[measured] ZrO2 (ceramic, stabilised): linear thermal expansion coefficient = 7.5 10⁻⁶/K
[measured] LiF (Fm-3m): linear thermal expansion coefficient = 36 10⁻⁶/K